Task: give the experimental result for Au (573 K).
Answer: linear thermal expansion coefficient 16.9 10⁻⁶/K

Q: What linear thermal expansion coefficient has been measured for Cu0.58Ni0.42 (constantan, 60 wt% Cu, 40 wt% Ni, 82 to 289 K)?
A: 12.22 10⁻⁶/K.

Q: What linear thermal expansion coefficient has been measured for SiO2 (amorphous, fused silica, at 273 or 293 K)?
A: 0.42 10⁻⁶/K.

Task: give the experimental result for ZrP2O7 (ceramic, 563 to 1473 K).
Answer: linear thermal expansion coefficient 3.21 10⁻⁶/K

Task: give the experimental result for C (graphite, highly oriented pyrolytic graphite, in the basal plane, 100 K).
Answer: linear thermal expansion coefficient -0.4 10⁻⁶/K

Task: give the experimental result for Si3N4 (ceramic, commercial grade SN-220, porosity below 0.1%, 313 to 1073 K).
Answer: linear thermal expansion coefficient 3.2 10⁻⁶/K

Task: give the experimental result for InN (P63mc, wurtzite, 298 K).
Answer: linear thermal expansion coefficient 3.8 10⁻⁶/K

Q: What linear thermal expansion coefficient has been measured for Mg (P63/mmc, hcp, in the basal plane, 373 to 473 K)?
A: 27.4 10⁻⁶/K.

Q: What linear thermal expansion coefficient has been measured for Ca (β, 740 to 876 K)?
A: 33.6 10⁻⁶/K.

Task: give the experimental result for SiO2 (amorphous, average of literature values, 73 K).
Answer: linear thermal expansion coefficient -0.79 10⁻⁶/K

Task: give the experimental result for InP (F-43m, zincblende).
Answer: linear thermal expansion coefficient 4.56 10⁻⁶/K

Task: give the experimental result for NiAl (298 K).
Answer: linear thermal expansion coefficient 14 10⁻⁶/K